Q: What static permittivity has been measured for Ni0.374Zn0.626Fe1.872Al0.128O4 (Fd-3m, ceramic, spinel, at 1 GHz, 4.3% porosity)?
A: 11.

Task: give the experimental result for Ba0.85Ca0.15Zr0.1Ti0.9O3 (ceramic, doped with 0.1% Sb2O3).
Answer: static permittivity 3985

Q: What static permittivity has been measured for YTiNbO6 (Pbcn, ceramic, euxenite, at microwave frequency)?
A: 19.

Task: give the experimental result for Al2O3 (R-3c, sapphire, 1 kHz to 10 GHz, in the basal plane, 298 K).
Answer: static permittivity 9.3

Q: What static permittivity has been measured for Pb((Zn0.3333Nb0.6667)0.35(Zr0.47Ti0.53)0.65)O3 (ceramic, perovskite, at 1 kHz, morphotropic phase boundary composition, 298 K)?
A: 1600.

Q: What static permittivity has been measured for AgCNO (fulminate)?
A: 11.8.

Q: What static permittivity has been measured for CdS (component for shear acoustic mode, 300 K)?
A: 9.02.

Task: give the experimental result for Ag0.5Bi0.5WO4 (ceramic, at microwave frequency).
Answer: static permittivity 35.9

Task: give the experimental result for Ba0.07K0.45Bi0.47TiO3 (ceramic, perovskite, 298 K).
Answer: static permittivity 837

Q: What static permittivity has been measured for HfSSe (P-3m1, CdI2 type, from oscillator fit to reflectance, in the basal plane, 298 K)?
A: 37.

Task: give the experimental result for Cd3P2.
Answer: static permittivity 37

Q: What static permittivity has been measured for BaTiO3 (perovskite, ferroelectric phase, single-domain, in the basal plane, 298 K)?
A: 5000.

Task: give the experimental result for BaTiO3 (tetragonal, [111]-poled multidomain, 20 um domains, constant stress, along [111], 298 K).
Answer: static permittivity 2117

Task: give the experimental result for CaTiO3 (ceramic, at 1 MHz, 293 K).
Answer: static permittivity 162

Task: give the experimental result for MoTe2 (2H, in the basal plane).
Answer: static permittivity 22.3

Task: give the experimental result for K0.475Na0.475Li0.05Nb0.95Ta0.05O3 (ceramic, perovskite, at 1 kHz, 298 K).
Answer: static permittivity 900

Q: What static permittivity has been measured for Mn2O3 (at 60 GHz, 298 K)?
A: 8.

Q: What static permittivity has been measured for Si3N4 (ceramic, 96% purity)?
A: 9.4.

Task: give the experimental result for GaAs (temperature doubtful, printed as about 20 K).
Answer: static permittivity 13.08

Q: What static permittivity has been measured for Mg3Eu4Al44O75 (ceramic, magnetoplumbite, microwave, nominal composition, minor unknown phase, 298 K)?
A: 17.3.

Task: give the experimental result for ZnCu2Nb2O8 (ceramic, at microwave frequency).
Answer: static permittivity 16.7

Q: What static permittivity has been measured for Sr0.75Ba0.25Nb2O6 (tetragonal 4mm, in the basal plane)?
A: 700.

Q: What static permittivity has been measured for LiNbO3 (along a)?
A: 43.

Q: What static permittivity has been measured for Pb(Ti0.46Zr0.54)O3 (ceramic, rhombohedral perovskite, clamped, perpendicular to poling axis)?
A: 504.

Q: What static permittivity has been measured for Sr2Bi4Ti5O18 (ceramic, bismuth layer-structured, m = 5, orthorhombic, free permittivity, poled, grain-oriented, hot-forged)?
A: 432.

Q: What static permittivity has been measured for AlN (ceramic, liquid-phase sintered)?
A: 8.5.

Q: What static permittivity has been measured for BaTiO3 (ceramic, poled ceramic, along poling direction, 298 K)?
A: 1872.

Q: What static permittivity has been measured for CaF2 (at 500 Hz to 100 GHz, 300 K)?
A: 6.81.

Q: What static permittivity has been measured for Bi1.5ZnNb1.5O7 (film, pulsed laser deposited at 100 C, gate insulator)?
A: 70.

Task: give the experimental result for CdS (along c).
Answer: static permittivity 9.1

Task: give the experimental result for PbSO4 (anglesite, mineral, radio to microwave frequency).
Answer: static permittivity 14

Task: give the experimental result for Ba0.8Sr0.2La4Ti4O15 (ceramic, at microwave frequencies).
Answer: static permittivity 46.8